## SiC (P63mc, 6H, maximum, above 2500 C, for Ge)
Experimental results
solid solubility: 3e+20 per cm³

## SiC (P63mc, 6H, maximum, above 2500 C, for Sn)
Experimental results
solid solubility: 1e+16 per cm³

## Ge (for In, 1073 K)
Experimental results
solid solubility: 4e+18 per cm³

## WSi2 (film, for As, 1273 K)
Experimental results
solid solubility: 1.6e+19 per cm³

## Si (equilibrium solubility limit, for Bi)
Experimental results
solid solubility: 8e+17 per cm³

## SiC (P63mc, 4H, maximum, for N)
Experimental results
solid solubility: 2e+20 per cm³

## Ge (maximum (retrograde), equilibrium, for Bi)
Experimental results
solid solubility: 6e+16 per cm³

## Si (for Sn, 1323 K)
Experimental results
solid solubility: 5e+19 per cm³